Laboratory data

## HoI3
Measured results
heat of fusion: 10 kcal/mol

## K2CrO4
Measured results
heat of fusion: 6.9 kcal/mol

## Na2B8O13 (monoclinic)
Measured results
heat of fusion: 31.3 kcal/mol

## Sb2Te3
Measured results
heat of fusion: 23.65 kcal/mol

## OsF6 (cubic)
Measured results
heat of fusion: 1.76 kcal/mol

## Au (fcc)
Measured results
heat of fusion: 3.03 kcal/mol

## Pb (Fm-3m, fcc)
Measured results
heat of fusion: 1.17 kcal/mol

## K2B4O7
Measured results
heat of fusion: 25 kcal/mol